| formula | ordered moment [μB], experimental |
|---|---|
| FeTe2O5Br (amplitude of incommensurate modulated moment, combined 1.8 K and 5 K data, for Fe) | 4.02 |